{"formula": "UGeS (tetragonal)", "source": "measured", "unit cell": "a = 3.811 Å"}
{"formula": "SmCu0.67Ge1.33 (P6/mmm, AlB2 type)", "source": "measured", "unit cell": "a = 4.152 Å, c = 4.101 Å"}
{"formula": "Yb5In2Sb6 (orthorhombic)", "source": "measured", "unit cell": "c = 4.514 Å"}
{"formula": "PrAu2In (Im-3m, α-Fe type)", "source": "measured", "unit cell": "a = 3.524 Å"}
{"formula": "Sr9Re3N10 (orthorhombic)", "source": "measured", "unit cell": "a = 10.38 Å, b = 7.7 Å, c = 28.62 Å"}
{"formula": "Pr2O2SO4 (powder, orthorhombic)", "source": "measured", "unit cell": "c = 13.43 Å"}
{"formula": "BaMo6S8 (R-3, rhombohedral, hexagonal axes)", "source": "measured", "unit cell": "a = 9.31 Å, c = 11.7 Å"}
{"formula": "K2Mn(CrO4)2(H2O)2 (triclinic)", "source": "measured", "unit cell": "a = 6.509 Å, b = 7.536 Å, c = 5.744 Å"}
{"formula": "CuFeS2 (tetragonal)", "source": "measured", "unit cell": "a = 5.251 Å"}
{"formula": "SiC", "source": "measured", "unit cell": "a = 3.08 Å"}
{"formula": "Ag3Mo15Se19 (R-3c, In2Mo15Se19 type, low temperature)", "source": "measured", "unit cell": "a = 9.91 Å, c = 57.07 Å"}
{"formula": "Bi2Fe4O9 (powder, mullite-type)", "source": "measured", "unit cell": "a = 7.977 Å, b = 8.442 Å, c = 6.005 Å"}